Reported measurements

CrCl3 (for Cr) by measurement -> effective paramagnetic moment 3.81 μB
SmNiSn (Pnma, TiNiSi type, for Sm) by measurement -> effective paramagnetic moment 1.37 μB
YbCu4.5 (polycrystal, from data below room temperature, for Yb) by measurement -> effective paramagnetic moment 4.22 μB
Tb2O3 (for Tb) by measurement -> effective paramagnetic moment 9.63 μB
DyAs (for Dy) by measurement -> effective paramagnetic moment 10.4 μB
NpCl4 (body-centred tetragonal, for Np) by measurement -> effective paramagnetic moment 3.08 μB
Sm2(SO4)3(H2O)8 (for Sm, 300 K) by measurement -> effective paramagnetic moment 1.58 μB
TbPdSn (Pnma, TiNiSi type, for Tb) by measurement -> effective paramagnetic moment 10.17 μB
K3Mn(CN)6 (from magnetic susceptibility of the solid, for Mn) by measurement -> effective paramagnetic moment 3.18 μB
Mn0.50Ga0.50 (for Mn, 673 to 958 K) by measurement -> effective paramagnetic moment 4.09 μB
PrB6 (for Pr) by measurement -> effective paramagnetic moment 3.59 μB
LiCrTiO4 (Pnma, powder, ramsdellite, for Cr, 200 to 300 K) by measurement -> effective paramagnetic moment 3.78 μB
CoCl2 (rhombohedral, for Co) by measurement -> effective paramagnetic moment 5.18 μB
Cr2O3 (α, for Cr) by measurement -> effective paramagnetic moment 3.73 μB
Ho2(SO4)3(H2O)8 (mean moment at 300 K, for Ho, 300 K) by measurement -> effective paramagnetic moment 10.5 μB
MnF2 (P42/mnm, rutile, Curie-Weiss fit above about 80 K, for Mn) by measurement -> effective paramagnetic moment 5.73 μB
Fe0.000447Cu0.999553 (Curie-Weiss fit at high temperature, for Fe) by measurement -> effective paramagnetic moment 3.3 μB
YBaFe4O7 (cubic 114 ferrite, oxygen content 7-delta, for Fe) by measurement -> effective paramagnetic moment 4.88 μB
GdCuAl (Fe2P type, for Gd) by measurement -> effective paramagnetic moment 8.2 μB
EuCo2P2 (for Eu) by measurement -> effective paramagnetic moment 8.1 μB
FeSO4 (for Fe) by measurement -> effective paramagnetic moment 5.26 μB
NdCr2Al20 (Fd-3m, CeCr2Al20 type, fit above 200 K, for Nd, along [110]) by measurement -> effective paramagnetic moment 3.95 μB
MgMn2O4 (spinel, for Mn) by measurement -> effective paramagnetic moment 4.9 μB
UGa2 (P6/mmm, AlB2 type, for U) by measurement -> effective paramagnetic moment 3 μB